Reported measurements

Q: What linear thermal expansion coefficient has been measured for InN (P63mc, wurtzite, along c, 260 K)?
A: 2.85 10⁻⁶/K.

Task: give the experimental result for V (Im-3m, bcc, 293 K).
Answer: linear thermal expansion coefficient 8.28 10⁻⁶/K

Task: give the experimental result for C (diamond, substrate material).
Answer: linear thermal expansion coefficient 1.2 10⁻⁶/K

Task: give the experimental result for Mo (773 K).
Answer: linear thermal expansion coefficient 5.5 10⁻⁶/K

Q: What linear thermal expansion coefficient has been measured for Fe (alpha (bcc), 99.9+% purity, 293 to 373 K)?
A: 12.3 10⁻⁶/K.

Task: give the experimental result for Lu2(MoO4)3 (orthorhombic, along a, 298 to 1073 K).
Answer: linear thermal expansion coefficient -8.69 10⁻⁶/K

Task: give the experimental result for CaCO3 (R-3c, calcite, in the basal plane).
Answer: linear thermal expansion coefficient -5.66 10⁻⁶/K

Q: What linear thermal expansion coefficient has been measured for GaAs (300 K)?
A: 6.05 10⁻⁶/K.

Q: What linear thermal expansion coefficient has been measured for SiO2 (amorphous, 273 to 1073 K)?
A: 0.546 10⁻⁶/K.

Task: give the experimental result for C (graphite, in the basal plane).
Answer: linear thermal expansion coefficient -1 10⁻⁶/K

Q: What linear thermal expansion coefficient has been measured for CdS (P63mc, greenockite, along c)?
A: 4 10⁻⁶/K.

Task: give the experimental result for Mo (273 to 673 K).
Answer: linear thermal expansion coefficient 5.6 10⁻⁶/K

Task: give the experimental result for SiO2 (α-quartz, in the basal plane, 829 K).
Answer: linear thermal expansion coefficient 73.4 10⁻⁶/K

Q: What linear thermal expansion coefficient has been measured for CaO (298 K)?
A: 9.7 10⁻⁶/K.

Task: give the experimental result for PbO2 (P42/mnm, rutile, in the basal plane, 298 K).
Answer: linear thermal expansion coefficient 8.4 10⁻⁶/K

Q: What linear thermal expansion coefficient has been measured for ZrW2O8 (298 to 396 K)?
A: -10.2 10⁻⁶/K.

Q: What linear thermal expansion coefficient has been measured for SiO2 (hexagonal, in the basal plane, 298 K)?
A: 12.2 10⁻⁶/K.

Q: What linear thermal expansion coefficient has been measured for Pu (P21/m, polycrystal, α, simple monoclinic, 293 K)?
A: 46.7 10⁻⁶/K.

Q: What linear thermal expansion coefficient has been measured for Nd2O3 (1273 K)?
A: 11.37 10⁻⁶/K.

Q: What linear thermal expansion coefficient has been measured for Tl (hcp, 293 to 313 K)?
A: 28 10⁻⁶/K.

Q: What linear thermal expansion coefficient has been measured for Cu (polycrystal, commercially pure, 293 to 373 K)?
A: 16.92 10⁻⁶/K.

Task: give the experimental result for Mn (listed at 300 °C, possibly mean from 0 °C, 573 K).
Answer: linear thermal expansion coefficient 32.23 10⁻⁶/K

Q: What linear thermal expansion coefficient has been measured for Fe (773 K)?
A: 15.6 10⁻⁶/K.

Task: give the experimental result for Se (P3121, grey, hexagonal, along c, 233 to 288 K).
Answer: linear thermal expansion coefficient -17.89 10⁻⁶/K

Q: What linear thermal expansion coefficient has been measured for Pu (β (monoclinic), along b, 406 to 475 K)?
A: 21 10⁻⁶/K.

Task: give the experimental result for TiC (cubic).
Answer: linear thermal expansion coefficient 7.01 10⁻⁶/K

Task: give the experimental result for LaCrO3 (ceramic, rhombohedral, above the 240-290 C phase transition).
Answer: linear thermal expansion coefficient 9.5 10⁻⁶/K

Q: What linear thermal expansion coefficient has been measured for Si (Fd-3m, diamond, 75 K)?
A: -0.5 10⁻⁶/K.

Q: What linear thermal expansion coefficient has been measured for Al2O3(H2O)3 (α, along perpendicular to (001), 298 to 373 K)?
A: 15.4 10⁻⁶/K.

Task: give the experimental result for U0.8Pu0.2O2 (Fm-3m, fluorite).
Answer: linear thermal expansion coefficient 10.1 10⁻⁶/K

Q: What linear thermal expansion coefficient has been measured for Ba2Ti9O20 (ceramic)?
A: 9.1 10⁻⁶/K.

Task: give the experimental result for H2O (ice, 255 to 272 K).
Answer: linear thermal expansion coefficient 50.9 10⁻⁶/K